[experimental] Al (>99.5% pure): density = 2710 kg/m³
[experimental] MgO (cubic): density = 3580 kg/m³